According to lab measurements, PbTe (cubic, to orthorhombic structure, approximate) has a transition pressure of 5 GPa.
In the laboratory, Hg (γ, orthorhombic, to delta-Hg, hcp) shows a transition pressure of 37 GPa.
In the laboratory, Ce (Fm-3m, γ, fcc, 303 K) shows a transition pressure of 0.75 GPa.
In the laboratory, KCN (between modifications II and IV, 293 K) shows a transition pressure of 2 GPa.